{"formula": "Fe", "source": "measured", "linear thermal expansion coefficient [10⁻⁶/K]": 10.2}
{"formula": "BeO (P63mc, wurtzite, along c, 1348 K)", "source": "measured", "linear thermal expansion coefficient [10⁻⁶/K]": 9.8}
{"formula": "UGaRu (P-62m, Fe2P type, high-temperature region, along c)", "source": "measured", "linear thermal expansion coefficient [10⁻⁶/K]": 11}
{"formula": "CuCl (negative minimum of expansion, 32 K)", "source": "measured", "linear thermal expansion coefficient [10⁻⁶/K]": -0.33}
{"formula": "Mg1.76Fe0.24SiO4 (olivine, natural sample, along a, 296 to 1333 K)", "source": "measured", "linear thermal expansion coefficient [10⁻⁶/K]": 6.1}
{"formula": "HfC0.91 (298 to 1273 K)", "source": "measured", "linear thermal expansion coefficient [10⁻⁶/K]": 6.89}
{"formula": "In (average value)", "source": "measured", "linear thermal expansion coefficient [10⁻⁶/K]": 30}
{"formula": "Si3N4 (ceramic, 313 to 673 K)", "source": "measured", "linear thermal expansion coefficient [10⁻⁶/K]": 2.6}
{"formula": "BeO (ceramic, hot pressed, 273 to 1273 K)", "source": "measured", "linear thermal expansion coefficient [10⁻⁶/K]": 8.5}
{"formula": "Si (598 K)", "source": "measured", "linear thermal expansion coefficient [10⁻⁶/K]": 3.83}
{"formula": "Ho (along a, 298 K)", "source": "measured", "linear thermal expansion coefficient [10⁻⁶/K]": 7}
{"formula": "Ti (P63/mmc, hcp)", "source": "measured", "linear thermal expansion coefficient [10⁻⁶/K]": 8.35}
{"formula": "Al (at STP)", "source": "measured", "linear thermal expansion coefficient [10⁻⁶/K]": 25}
{"formula": "Fe3O4 (Fd-3m, inverse spinel, 1273 K)", "source": "measured", "linear thermal expansion coefficient [10⁻⁶/K]": 22.85}
{"formula": "Bi (200 K)", "source": "measured", "linear thermal expansion coefficient [10⁻⁶/K]": 12.9}
{"formula": "HBr (III, along b, 100 K)", "source": "measured", "linear thermal expansion coefficient [10⁻⁶/K]": 370}
{"formula": "Mg (P63/mmc, hcp, in the basal plane, 293 to 373 K)", "source": "measured", "linear thermal expansion coefficient [10⁻⁶/K]": 26.1}
{"formula": "BaHf0.8Y0.2O3 (cubic perovskite, oxygen-deficient O3-y, 290 to 1200 K)", "source": "measured", "linear thermal expansion coefficient [10⁻⁶/K]": 8.3}
{"formula": "LiAlSiO4 (in the basal plane, 293 K)", "source": "measured", "linear thermal expansion coefficient [10⁻⁶/K]": 8.2}
{"formula": "Bi2V0.85Ti0.15O5.5 (γ, oxygen-deficient (5.5-δ), 873 to 1073 K)", "source": "measured", "linear thermal expansion coefficient [10⁻⁶/K]": 9.89}
{"formula": "Sn (I41/amd, β, along c)", "source": "measured", "linear thermal expansion coefficient [10⁻⁶/K]": 32.4}
{"formula": "PbS (Fm-3m, NaCl type, 300 K)", "source": "measured", "linear thermal expansion coefficient [10⁻⁶/K]": 20.3}
{"formula": "Ca2MgSi2O7 (akermanite, along c, 300 K)", "source": "measured", "linear thermal expansion coefficient [10⁻⁶/K]": 5.9}
{"formula": "U (α, orthorhombic, along b, 298 to 398 K)", "source": "measured", "linear thermal expansion coefficient [10⁻⁶/K]": -1.5}
{"formula": "U (293 to 373 K)", "source": "measured", "linear thermal expansion coefficient [10⁻⁶/K]": 15.34}
{"formula": "MgO (Fm-3m, NaCl type)", "source": "measured", "linear thermal expansion coefficient [10⁻⁶/K]": 13.6}
{"formula": "BaZr0.7Ce0.2Y0.1O3 (perovskite, oxygen-deficient (O3-delta), dry Ar)", "source": "measured", "linear thermal expansion coefficient [10⁻⁶/K]": 9.3}
{"formula": "Cu0.854Zn0.146", "source": "measured", "linear thermal expansion coefficient [10⁻⁶/K]": 18.72}
{"formula": "ZnSe (polycrystal, hot-pressed)", "source": "measured", "linear thermal expansion coefficient [10⁻⁶/K]": 8}
{"formula": "Th0.9Y0.1O1.95 (293 to 1173 K)", "source": "measured", "linear thermal expansion coefficient [10⁻⁶/K]": 8.35}
{"formula": "Al (298 to 473 K)", "source": "measured", "linear thermal expansion coefficient [10⁻⁶/K]": 24.3}
{"formula": "Cu (273 to 373 K)", "source": "measured", "linear thermal expansion coefficient [10⁻⁶/K]": 17.4}